Values from experiment

According to lab measurements, RbH2AsO4 (at 1000 nm, along c) has a refractive index of 1.5121.
According to lab measurements, LiAl(SiO3)2 (at 589 nm, β, middle principal value) has a refractive index of 1.519.
According to lab measurements, Bi4Ge3O12 (at 480 nm) has a refractive index of 2.1.
According to lab measurements, Na3AlF6 (P21/c, at 589 nm, α, cryolite, middle principal value) has a refractive index of 1.3389.